Experiments find that SiC (ceramic, hot pressed with 1.65 wt% Al, 0.5 wt% B4C, 2 wt% C, mostly 6H with 4H, 1 kgf load) has a Vickers hardness of 20.3 GPa.